Values from experiment

Experiments find that Zr (solid at melting point, 2123 K) has a thermal conductivity of 38 W/(m K).
Experiment gives Cd (373 K) a thermal conductivity of 94 W/(m K).
Experiments find that Y3Sc2Ga3O12 (Ia-3d, garnet, Nd,Cr-doped laser crystal) has a thermal conductivity of 7.9 W/(m K).
Experiment gives Al2O3 (ceramic, 99.9% pure, sintered, 673 K) a thermal conductivity of 13 W/(m K).
Experiment gives TiO2 (P42/mnm, rutile, along c, 12 K) a thermal conductivity of 2060 W/(m K).
Experiment gives Ta (300 K) a thermal conductivity of 57.3 W/(m K).
Experiment gives TiN (cubic) a thermal conductivity of 19.2 W/(m K).
Experiment gives Al23O27N5 (Fd-3m, spinel, 500 K) a thermal conductivity of 7 W/(m K).
Experiments find that Tb (298 K) has a thermal conductivity of 11.3 W/(m K).
Experiments find that Al2O3 (ceramic, 99.5% alumina) has a thermal conductivity of 35 W/(m K).
Experiments find that Se (trigonal, 298 K) has a thermal conductivity of 2.48 W/(m K).
Experiments find that LiCaAlF6 (Ce- or Cr-doped laser crystal, along a, 298 K) has a thermal conductivity of 4.6 W/(m K).
Experiments find that Cu0.903Zn0.097 has a thermal conductivity of 167.47 W/(m K).
Experiments find that Al2O3 (ceramic, 99-99.7% Al2O3, density 3.89-3.96 g/cm3, 298 K) has a thermal conductivity of 30.4 W/(m K).
Experiment gives BeO (ceramic, purity above 99.5%, 298 K) a thermal conductivity of 300 W/(m K).
Experiment gives ZrSiO4 (zircon, 0% porosity, 1473 K) a thermal conductivity of 3.97 W/(m K).
Experiments find that SiC (298 K) has a thermal conductivity of 89.87 W/(m K).
Experiments find that EuB6 (363 K) has a thermal conductivity of 19 W/(m K).
Experiments find that Si3N4 (ceramic, post-sintered reaction-bonded, Y2O3 + MgSiN2 additives, no Al impurity, 298 K) has a thermal conductivity of 92 W/(m K).
Experiment gives Y (polycrystal, 600 K) a thermal conductivity of 21 W/(m K).
Experiments find that Ni (solid near melting point) has a thermal conductivity of 80 W/(m K).
Experiments find that Ag (99.9% pure, 273.15 K) has a thermal conductivity of 410.54 W/(m K).
Experiments find that H2O (ice, 273 K) has a thermal conductivity of 2.18 W/(m K).
Experiment gives H2O (ice, 263 K) a thermal conductivity of 2.32 W/(m K).